Laboratory data

## Tb (polycrystal, 298 K)
Experimental results
Poisson's ratio: 0.26

## Al2O3 (ceramic, 99% pure, density 3.83 g/cm3)
Experimental results
Poisson's ratio: 0.21

## Y3Al5O12 (Ia-3d, garnet, average from measured elastic constants)
Experimental results
Poisson's ratio: 0.25

## LiI (Fm-3m, rock salt, from stiffness constants, along [100])
Experimental results
Poisson's ratio: 0.33

## Pb (298 K)
Experimental results
Poisson's ratio: 0.45

## Pb (isotropic)
Experimental results
Poisson's ratio: 0.44

## Ti
Experimental results
Poisson's ratio: 0.3

## BeO (ceramic, 99.5% BeO)
Experimental results
Poisson's ratio: 0.26